Values from experiment

In the laboratory, N2 (α, 15 K) shows an elastic constant C12 of 2 GPa.
In the laboratory, NaNO3 (nitratine, 298 K) shows an elastic constant C12 of 18.9 GPa.
In the laboratory, NbO2 (low-temperature phase (distorted rutile), at low temperature) shows an elastic constant C12 of 93 GPa.
In the laboratory, Mg0.845Fe0.155SiO3 (bronzite (orthopyroxene), 84.5 percent MgSiO3) shows an elastic constant C12 of 70 GPa.
According to lab measurements, Ne (fcc, 24 K) has an elastic constant C12 of 0.76 GPa.
According to lab measurements, NaCl (halite, 298 K) has an elastic constant C12 of 12.8 GPa.
According to lab measurements, Nb (cubic, 300 K) has an elastic constant C12 of 134.5 GPa.
In the laboratory, Mg (hexagonal) shows an elastic constant C12 of 24.9 GPa.
According to lab measurements, LiCl has an elastic constant C12 of 23.8 GPa.
According to lab measurements, RbI (cubic, 300 K) has an elastic constant C12 of 3.82 GPa.
According to lab measurements, MgAl2O4 (Fd-3m, spinel) has an elastic constant C12 of 168.7 GPa.
According to lab measurements, Dy (P63/mmc, hcp) has an elastic constant C12 of 25.5 GPa.